Measured properties

AlN (P63mc, ceramic, wurtzite, 298 K) | measured | Vickers hardness 12 GPa
SiO2 (amorphous, fused silica) | measured | Vickers hardness 5.4 GPa
La2CuO4 (load 0.15 N, 300 K) | measured | Vickers hardness 7.5 GPa
Y3Al5O12 (Ia-3d, ceramic, garnet, Nd-doped laser ceramic) | measured | Vickers hardness 12.8 GPa
B2O3 (amorphous, glass with H3BO3 surface layer from air exposure) | measured | Vickers hardness 1.5 GPa
Al2O3 (ceramic, 3D-printed and sintered, 2.2 um grains) | measured | Vickers hardness 16.4 GPa
MgAl2O4 (Fd-3m, ceramic, spinel, spark plasma sintered at 1300 C, 99.93% dense, grain size about 250 nm) | measured | Vickers hardness 18 GPa
TiC (50 g load) | measured | Vickers hardness 30 GPa
Zr0.25Hf0.75NiSn0.975Bi0.025 (polycrystal, half-Heusler) | measured | Vickers hardness 5.5 GPa
LiF (Fm-3m, NaCl structure, 298 K) | measured | Vickers hardness 1.01 GPa
WC (ceramic, sintered) | measured | Vickers hardness 22.1 GPa
MoSi2 (ceramic, tetragonal, hot pressed, 99.1% dense, 98 N load, 37 um grains) | measured | Vickers hardness 9.9 GPa